Experimental results

Task: give the experimental result for LiAlSiO4 (β-eucryptite, unit-cell expansion, mean over range, 297 to 713 K).
Answer: volume thermal expansion coefficient 1 10⁻⁶/K

Task: give the experimental result for H2S (at about 0.9 of the melting temperature).
Answer: volume thermal expansion coefficient 530 10⁻⁶/K

Q: What volume thermal expansion coefficient has been measured for Ag2S (acanthite, 303 to 348 K)?
A: 13 10⁻⁶/K.

Task: give the experimental result for Pu (three times linear coefficient).
Answer: volume thermal expansion coefficient 165 10⁻⁶/K

Q: What volume thermal expansion coefficient has been measured for Pb0.90Bi0.10TiO3 (tetragonal perovskite, average over tetragonal phase, below Curie point)?
A: -5.6 10⁻⁶/K.

Task: give the experimental result for ZnO (P63mc, wurtzite, 298 K).
Answer: volume thermal expansion coefficient 15.84 10⁻⁶/K

Q: What volume thermal expansion coefficient has been measured for Zr (0.005 at.% Hf)?
A: 17.68 10⁻⁶/K.

Task: give the experimental result for C (graphite, 298 K).
Answer: volume thermal expansion coefficient 28.302 10⁻⁶/K

Q: What volume thermal expansion coefficient has been measured for PbI2 (mean over range, 293 to 423 K)?
A: 108 10⁻⁶/K.

Q: What volume thermal expansion coefficient has been measured for I2?
A: 235 10⁻⁶/K.

Q: What volume thermal expansion coefficient has been measured for S (rhombic, 298 K)?
A: 192 10⁻⁶/K.

Q: What volume thermal expansion coefficient has been measured for MgAl2O4 (spinel, 673 K)?
A: 28 10⁻⁶/K.

Task: give the experimental result for BaSO4 (barite, 298 to 1158 K).
Answer: volume thermal expansion coefficient 63.7 10⁻⁶/K

Q: What volume thermal expansion coefficient has been measured for CaMgSi2O6 (diopside, 673 K)?
A: 28 10⁻⁶/K.

Q: What volume thermal expansion coefficient has been measured for SiO2 (quartz, 298 K)?
A: 36.2 10⁻⁶/K.

Q: What volume thermal expansion coefficient has been measured for KAl2(AlSi3O10)(OH)2 (muscovite, 293 to 1073 K)?
A: 35.4 10⁻⁶/K.

Q: What volume thermal expansion coefficient has been measured for As2O3 (from density, relative to 0 C, 273 to 323 K)?
A: 120 10⁻⁶/K.

Q: What volume thermal expansion coefficient has been measured for MgTiO3 (R-3, geikielite, 25 C value of fit over 23-1212 C, 298 K)?
A: 31 10⁻⁶/K.

Q: What volume thermal expansion coefficient has been measured for RbI (mean over range, 89 to 194 K)?
A: 112 10⁻⁶/K.

Task: give the experimental result for Fe2SiO4 (Fd-3m, γ, spinel, 298 to 673 K).
Answer: volume thermal expansion coefficient 27 10⁻⁶/K

Task: give the experimental result for TlBr (Pm-3m, B2, 293 to 423 K).
Answer: volume thermal expansion coefficient 172 10⁻⁶/K

Task: give the experimental result for Ca3Al2Si3O12 (grossular, 298 K).
Answer: volume thermal expansion coefficient 18 10⁻⁶/K

Q: What volume thermal expansion coefficient has been measured for RbI (194 to 273 K)?
A: 125 10⁻⁶/K.

Task: give the experimental result for Cd (483 K).
Answer: volume thermal expansion coefficient 105 10⁻⁶/K

Q: What volume thermal expansion coefficient has been measured for NaAlSi2O6 (jadeite, 293 to 673 K)?
A: 24.5 10⁻⁶/K.

Q: What volume thermal expansion coefficient has been measured for ZnGeP2 (300 to 1300 K)?
A: 20 10⁻⁶/K.

Q: What volume thermal expansion coefficient has been measured for Mg2SiO4 (Pnma, olivine)?
A: 38 10⁻⁶/K.

Task: give the experimental result for NiF2.
Answer: volume thermal expansion coefficient 23 10⁻⁶/K

Task: give the experimental result for Ti (three times linear coefficient).
Answer: volume thermal expansion coefficient 27 10⁻⁶/K

Task: give the experimental result for Li (100 to 273 K).
Answer: volume thermal expansion coefficient 102 10⁻⁶/K

Task: give the experimental result for K2CO3 (195 to 292 K).
Answer: volume thermal expansion coefficient 130 10⁻⁶/K

Task: give the experimental result for Na0.99Ca0.01Al1.01Si2.99O8 (plagioclase, 293 K).
Answer: volume thermal expansion coefficient 18 10⁻⁶/K